formula & method & reflectance [%] \\
\hline
HgS (F-43m, at 640 nm, metacinnabar, natural mineral, polished section) & experiment & 25 \\
K3Fe10S14 (I4/mmm, at 580 nm, bartonite, R1 polarisation, natural mineral) & experiment & 23 \\